Laboratory data

Experiments find that Zr (purity at least 99.9%, 100 K) has a thermal conductivity of 0.332 W/(cm K).